Reported measurements

Po (β, rhombohedral, 298 K) by measurement -> resistivity 44 μΩ cm
Pt (273 K) by measurement -> resistivity 9.8 μΩ cm
Pd (100 K) by measurement -> resistivity 2.6 μΩ cm
Ag (listed as electrical conductivity, near room temperature, 298 K) by measurement -> resistivity 1.5 μΩ cm
Al by measurement -> resistivity 2.6 μΩ cm
Sc (P63/mmc, hcp, 295 K) by measurement -> resistivity 48 μΩ cm
W (1773 K) by measurement -> resistivity 52 μΩ cm
Al (293 K) by measurement -> resistivity 2.8 μΩ cm